Laboratory data

Researchers measured HoCu2Si2 (for Ho) and found that its effective paramagnetic moment is 10 μB. When KVF3 (Pm-3m, cubic perovskite, temperature-dependent, magnetic exchange, for V, 77 K) is measured, the effective paramagnetic moment is 2.2 μB. When TiCl2 (for Ti, 300 K) is measured, the effective paramagnetic moment is 1.1 μB.